formula, source, Curie temperature [K]
"Eu6C60 (polycrystal, bcc)", lab-measured, 13.7